Table 1. Bandgap of some solids
Material	$E_g$ (eV)
Na₂Ga₂SnS₆	2.29
sodium iridate (Na₂IrO₃)	0.42